composition & method & unit cell \\
\hline
PbCuAsS3 (seligmannite) & experiment & a = 8.04 Å, b = 8.66 Å \\
Tl2Ba2CuO6.044 (Tl-2201, tetragonal, sample with Tc 58 K) & experiment & a = 3.863 Å, c = 23.2 Å \\
Co0.6Cd0.4Fe2O4 (Fd-3m, ceramic, cubic spinel, 298 K) & experiment & a = 8.433 Å \\
Nb2Mg4O9 (P-3c1, Nb2Mn4O9 type) & experiment & a = 5.171 Å \\
BaFe12O19 (P63/mmc, film, 50 nm film annealed 10 min) & experiment & a = 5.885 Å, c = 23.12 Å \\
ReAl6 (MnAl6 type) & experiment & a = 6.612 Å, b = 7.609 Å, c = 9.023 Å \\
Sb (hexagonal) & experiment & a = 4.31 Å \\
Ag2S (argentite, cubic, form II, 462 K) & experiment & a = 4.87 Å \\